Values from experiment

## Al (polycrystal, high purity, annealed)
Measured results
linear thermal expansion coefficient: 23.6 10⁻⁶/K

## Al2O3 (at 273 or 293 K, in the basal plane)
Measured results
linear thermal expansion coefficient: 5 10⁻⁶/K

## GaN (hexagonal, used for in-plane mismatch)
Measured results
linear thermal expansion coefficient: 5.59 10⁻⁶/K

## Au (mean from 0 °C, 83.15 to 273.15 K)
Measured results
linear thermal expansion coefficient: 13.053 10⁻⁶/K

## Er (along a, 293 K)
Measured results
linear thermal expansion coefficient: 6 10⁻⁶/K

## CaF2
Measured results
linear thermal expansion coefficient: 19.6 10⁻⁶/K

## YCrO3
Measured results
linear thermal expansion coefficient: 7.8 10⁻⁶/K

## Ca3(SiO3OH)2(H2O)2 (afwillite, along normal to (8 0 -12))
Measured results
linear thermal expansion coefficient: 8.2 10⁻⁶/K

## SiO2 (amorphous, fused silica, mean over unstated temperature range)
Measured results
linear thermal expansion coefficient: 0.55 10⁻⁶/K

## Tl0.22Co4Sb12 (skutterudite, 298 to 723 K)
Measured results
linear thermal expansion coefficient: 7.4 10⁻⁶/K

## La0.5Sr0.5Mn0.5Ti0.5O3 (in air, oxygen content 3-δ, 923 to 1223 K)
Measured results
linear thermal expansion coefficient: 12.8 10⁻⁶/K

## Al2O3 (R-3c, α (corundum), 298 to 1473 K)
Measured results
linear thermal expansion coefficient: 9.5 10⁻⁶/K

## Si3N4 (β, 293 K)
Measured results
linear thermal expansion coefficient: 1.39 10⁻⁶/K

## NaCl (6 K)
Measured results
linear thermal expansion coefficient: 0.012 10⁻⁶/K

## Al (commercial purity, 293 to 373 K)
Measured results
linear thermal expansion coefficient: 23.6 10⁻⁶/K

## Pr (α, dhcp, 273 to 373 K)
Measured results
linear thermal expansion coefficient: 6.8 10⁻⁶/K